Laboratory data

MgO (periclase, isothermal, from compression curve derived from ultrasonic data, 300 K) | lab-measured | pressure derivative of the bulk modulus 4.1